## Ba(Sn0.53Pb0.47)3 (P63/mmc, BaSn2.57Bi0.43 type)
Measured results
unit cell: a = 7.268 Å, c = 22.358 Å

## FeF2 (tetragonal)
Measured results
unit cell: a = 4.69 Å, c = 3.309 Å